[experimental] Cu (polycrystal, commercially pure, deoxidised, 293 to 573 K): linear thermal expansion coefficient = 17 10⁻⁶/K
[experimental] Bi (R-3m, rhombohedral): linear thermal expansion coefficient = 13.45 10⁻⁶/K
[experimental] Mg (polycrystal, random orientation, 273 to 373 K): linear thermal expansion coefficient = 26 10⁻⁶/K
[experimental] Sb (500 K): linear thermal expansion coefficient = 11.7 10⁻⁶/K
[experimental] SrFe12O19 (P63/mmc, magnetoplumbite, along c, 293 K): linear thermal expansion coefficient = 12 10⁻⁶/K
[experimental] Al (273 to 373 K): linear thermal expansion coefficient = 23 10⁻⁶/K
[experimental] MnO (298 to 1273 K): linear thermal expansion coefficient = 13.5 10⁻⁶/K
[experimental] SiO2 (amorphous, fused silica, 1073 to 1273 K): linear thermal expansion coefficient = 0.42 10⁻⁶/K
[experimental] (Fe0.97Cr0.03)3C (polycrystal, cementite, mean from 293 K to Curie temperature, along b, 293 K): linear thermal expansion coefficient = 2 10⁻⁶/K
[experimental] CaCO3 (aragonite, along a, 293 to 673 K): linear thermal expansion coefficient = 8.3 10⁻⁶/K
[experimental] Al2O3 (R-3c, corundum, mean coefficient on heating, labelled alpha-1000; bulk linear, not along one axis): linear thermal expansion coefficient = 8.4 10⁻⁶/K
[experimental] Cu0.854Zn0.146: linear thermal expansion coefficient = 18.72 10⁻⁶/K